Experimental results

Q: What density has been measured for NaBF4 (ferruccite, given as specific gravity)?
A: 2.5 g/cm³.

Task: give the experimental result for KClO4 (613 K).
Answer: density 2.181 g/cm³